Reported measurements

Q: What Vickers hardness has been measured for Mo (polycrystal, rolled and annealed sintered plate, slightly porous, density 10.10 g/cm3)?
A: 188 kgf/mm².

Task: give the experimental result for W ((100) face, 100 g load, zone melted).
Answer: Vickers hardness 361 kgf/mm²

Task: give the experimental result for TiSi2 (orthorhombic, HV 1).
Answer: Vickers hardness 870 kgf/mm²

Q: What Vickers hardness has been measured for TiN (load 0.05 kgf)?
A: 2450 kgf/mm².